Experimental results

Na0.71Ca0.29Al1.29Si2.71O8 (plagioclase, twinned natural crystal, treated as monoclinic) | measured | elastic constant C66 34 GPa
Na2SO4 (thenardite, 298 K) | measured | elastic constant C66 24 GPa
NH4H2AsO4 (293 K) | measured | elastic constant C66 6.2 GPa
Cu | measured | elastic constant C66 75 GPa
La3Ga5SiO14 (P321, langasite, 293 K) | measured | elastic constant C66 42 GPa
GaN (P63mc, wurtzite) | measured | elastic constant C66 122 GPa
NH3SO3 (orthorhombic, 293 K) | measured | elastic constant C66 17 GPa
ZnO (P63mc, wurtzite) | measured | elastic constant C66 44 GPa